Values from experiment

| compound | Pockels coefficient [pm/V], experimental |
|---|---|
| CdS (P63mc, greenockite, r13, clamped) | 1.1 |
| LiNbO3 (trigonal, r13, congruent) | 11 |
| LiTaO3 (r22) | -0.2 |
| ZnS (at 633 nm, r41) | -1.6 |
| LiNbO3 (R3c, r13) | 8.6 |
| NaClO3 (at 633 nm, r63 (= r41), adiabatic, about 10 kHz) | 0.4 |
| ZnTe (at 590 nm, cubic, -43m, r41, unclamped) | 4.55 |
| K2Mg2(SO4)3 (at 546 nm, langbeinite, r41) | 0.4 |
| AgGaS2 (at 633 nm, r63, unclamped) | 3 |
| BaTiO3 (at 550 nm, tetragonal, 4mm, r51, unclamped) | 1640 |
| In0.84Ga0.16As0.34P0.66 (F-43m, at 1250 nm, zincblende, r41) | 1.43 |
| LiNbO3 (r33, Ti-diffused waveguide material) | 30.8 |
| (NH4)2Cd2(SO4)3 (at 546 nm, langbeinite, r41) | 0.7 |
| LiNbO3 (at 633 nm, r22 unclamped, absolute value, congruent, doped 2.5 mol% ZrO2, 298 K) | 6.1 |
| GaP (at 560 nm, r41) | -1.07 |
| Pb0.92La0.08(Zr0.40Ti0.60)0.98O3 (ceramic, effective linear coefficient r_c, poled PLZT 8/40/60) | 100 |
| SiO2 (at 633 nm, quartz, r41, 298 K) | 0.2 |
| Pb0.92La0.08(Zr0.4Ti0.6)0.98O3 (ceramic, effective r_c = (n3/n1)^3 r33 - r13, unclamped, poled) | 102 |
| (NH4)2Mn2(SO4)3 (at 546 nm, r41, unclamped) | 0.53 |
| Ba2NaNb5O15 (at 633 nm, r13, clamped (high frequency)) | 7 |
| CuGaS2 (I-42d, at 1150 nm, chalcopyrite, r41, clamped) | 1.9 |
| CuCl (at 633 nm, nantokite, r41) | 3.6 |
| BaSr3Nb8O24 (at 630 nm, r33, 298 K) | 1340 |
| CdS (at 3390 nm, hexagonal, point group 6mm, r33) | 2.9 |